Laboratory data

Li10GeP2S12 (P42/nmc, for Li) by measurement -> activation energy of ionic conduction 24 kJ/mol
TlAl11O17 (beta alumina, from sigma*T Arrhenius fit, for Tl, 253 to 1073 K) by measurement -> activation energy of ionic conduction 34 kJ/mol
Li1.04(OH1.96)Br (on cooling, for Li) by measurement -> activation energy of ionic conduction 61 kJ/mol
Li9.6P3S12 (LGPS type, for Li) by measurement -> activation energy of ionic conduction 25 kJ/mol
LiSbO3 (film, randomly oriented sol-gel film with fine pores, for Li, 773 to 873 K) by measurement -> activation energy of ionic conduction 84 kJ/mol
NaAl11O17 (β-alumina, for Na) by measurement -> activation energy of ionic conduction 14 kJ/mol
Li9.81Sn0.81P2.19S12 (Li10GeP2S12 type, for Li) by measurement -> activation energy of ionic conduction 24 kJ/mol
Li10GeP2S11.7O0.3 (Li10GeP2S12 type, for Li) by measurement -> activation energy of ionic conduction 14 kJ/mol
(Ba0.3Sr0.2La0.5)2(In0.8Fe0.2)2O5 (ceramic, cubic perovskite, oxide-ion part from fit of sigma*T; oxygen content 5+delta, for O, 973 to 1273 K) by measurement -> activation energy of ionic conduction 111 kJ/mol